Values from experiment

When Ag2HPO4 (at 589 nm, hexagonal, relative to air, along c) is measured, the refractive index is 1.8.
Researchers measured Li2Pt(CN)6 (middle principal value) and found that its refractive index is 1.5.
Researchers measured SiO2 (at 400000 nm, in the basal plane) and found that its refractive index is 2.1.
When KClO3 (at 589 nm, greatest principal value) is measured, the refractive index is 1.5.
When Al2O3 (at 589 nm, corundum, anisotropic crystal) is measured, the refractive index is 1.8.
Researchers measured Si (at 590.4 nm) and found that its refractive index is 4.
When LaF3 (film, at 550 nm, heated substrate) is measured, the refractive index is 1.6.
When Al(UO2)3(PO4)2(OH)3(H2O)5.5 (at 589 nm, mundite, middle principal value) is measured, the refractive index is 1.7.
When Al2O3 (R-3c, at 589.3 nm, corundum, birefringent) is measured, the refractive index is 1.8.
When InSb (near the band-gap wavelength) is measured, the refractive index is 4.
When Pd2Si (at 167.5 nm, along c) is measured, the refractive index is 1.3.
When P (yellow) is measured, the refractive index is 2.1.
When Sb2S3 (at 589 nm, stibnite, orange light, near D line, along a) is measured, the refractive index is 4.4.
When Ca2Mg5Si8O22(OH)2 (at 589 nm, tremolite, monoclinic, middle principal value) is measured, the refractive index is 1.6.
When NaPu(SO4)2(H2O) (at 589 nm, greatest principal value) is measured, the refractive index is 1.6.
Researchers measured Mg12Fe8(SiO4)10 (at 589 nm, olivine, least principal value) and found that its refractive index is 1.7.